Laboratory data

formula, source, cohesive energy [kcal/mol]
Be (0 K), lab-measured, 77
"Sb (standard enthalpy of atomization at 298 K, 298 K)", lab-measured, 61
"Tl (enthalpy of formation of gaseous atoms, 298 K)", lab-measured, 44
"C (heat of atomization at 25 C, 298 K)", lab-measured, 172
"Pb (enthalpy of atomisation from the standard state at 298 K, 298 K)", lab-measured, 47
LiF, lab-measured, 204
"Mg (enthalpy of formation of gaseous atoms at 298 K, 298 K)", lab-measured, 35
MgCl2 (total bonding energy per mole of formula units), lab-measured, 247
"Bi (enthalpy of formation of gaseous atoms at 298 K, 298 K)", lab-measured, 50
"Cr (enthalpy of atomization at 298 K, 298 K)", lab-measured, 95
Pb, lab-measured, 47
Nd2S3, lab-measured, 621
"Ce (enthalpy of atomisation at 298 K, 298 K)", lab-measured, 100
LaS, lab-measured, 281
"Mn (heat of atomization at 298 K, 298 K)", lab-measured, 67
Ru (enthalpy of sublimation), lab-measured, 156
"Se (sublimation enthalpy at 298 K, 298 K)", lab-measured, 56
"W (enthalpy of atomization at 300 K, 300 K)", lab-measured, 200
"Cs (heat of sublimation at room temperature, 298 K)", lab-measured, 19
"Ce (enthalpy of sublimation at 298 K, 298 K)", lab-measured, 99
"Pb (enthalpy of atomization at 298 K, 298 K)", lab-measured, 46
"Si (diamond, heat of sublimation)", lab-measured, 107
"Ta (enthalpy of atomization at 300 K, 300 K)", lab-measured, 187
"Th (heat of sublimation at 25 C, 298 K)", lab-measured, 138
"Ba (atomisation enthalpy at 300 K, 300 K)", lab-measured, 42
"Y (heat of sublimation at 298 K, 298 K)", lab-measured, 102
"Ta (Im-3m, bcc, heat of sublimation)", lab-measured, 187
Cs (298 K), lab-measured, 19
"Sn (sublimation enthalpy to monatomic gas at 298 K, 298 K)", lab-measured, 72
K, lab-measured, 22
Tl (heat of atomization), lab-measured, 43
MnF2, lab-measured, 295